composition	birefringence (experimental)
AlO(OH) (Cmcm, at 589 nm, boehmite)	0.013